Reported measurements

compound, source, density [g/cm³]
PbCO3 (cerussite), measured, 6.51
"Ta (fibre or wire, from specific gravity)", measured, 16.6
"AlAsO4 (tetragonal, synthesized at 9 GPa and 900 C)", measured, 5.15
"CaAl2Si2O7(OH)2(H2O) (Cmcm, lawsonite)", measured, 3.094